CsCuCl3 (α, hexagonal perovskite, 466 K) by measurement -> unit cell a = 7.25 Å, c = 6.15 Å
Sr2FeMoO6 (tetragonal double perovskite) by measurement -> unit cell a = 5.57 Å, c = 7.9 Å
Dy6Al3.33S14 (Ce6Al3.33S14 type) by measurement -> unit cell a = 9.65 Å, c = 6.07 Å
Pr (Im-3m, β, bcc, phase stable above 798 C) by measurement -> unit cell a = 4.13 Å
WB (tetragonal (δ)) by measurement -> unit cell a = 3.12 Å, c = 16.92 Å
LaCoO3 (ceramic, rhombohedral perovskite (hexagonal axes)) by measurement -> unit cell a = 5.45 Å, c = 13.09 Å
CaAl2Si2O8 (high-temperature anorthite, 298 K) by measurement -> unit cell a = 8.18 Å, b = 12.87 Å, c = 14.17 Å
Fe0.65Cr0.35I2 (R-3m, CdCl2 type) by measurement -> unit cell a = 4.06 Å, c = 20.33 Å
Sr2AlCO3F5 (stenonite) by measurement -> unit cell a = 5.45 Å, b = 8.69 Å, c = 13.14 Å
Li0.25Mg1.72Ti1.03O3.8F0.2 (Fd-3m, spinel) by measurement -> unit cell a = 8.44 Å
Co2P (PbCl2 type) by measurement -> unit cell a = 6.64 Å, b = 5.67 Å, c = 3.52 Å
Y(OH)3 (P63/m, hexagonal) by measurement -> unit cell a = 6.27 Å, c = 3.55 Å
Ca3SiO5 (R3m, R, stabilised with Sr) by measurement -> unit cell a = 7.06 Å, c = 24.97 Å
YbNi4B (P6/mmm, 298 K) by measurement -> unit cell c = 6.93 Å
NH4I (γ (B25)) by measurement -> unit cell a = 6.19 Å, c = 4.38 Å
K2CsC60 (Fm-3m, fcc, cryolite structure) by measurement -> unit cell a = 14.29 Å